Experimental results

| formula | Young's modulus [GPa], measured |
|---|---|
| AlN (film, sputtered film) | 210 |
| Ta2O5 (amorphous, film, anodic oxide on polycrystalline Ta, 310 nm, borate solution, 298 K) | 132 |